- ZnO (P63mc, zincite, constant electric field, 298 K): elastic constant C12 (experimental) 118 GPa
- KCl: elastic constant C12 (experimental) 7 GPa
- PbS (galena, 298 K): elastic constant C12 (experimental) 40 GPa
- Zn (hexagonal, 298 K): elastic constant C12 (experimental) 31 GPa
- CdS: elastic constant C12 (experimental) 53 GPa
- ZnS (cubic, 93 K): elastic constant C12 (experimental) 65 GPa
- Cd (hexagonal, 298 K): elastic constant C12 (experimental) 40 GPa
- Al2O3 (α (sapphire)): elastic constant C12 (experimental) 159 GPa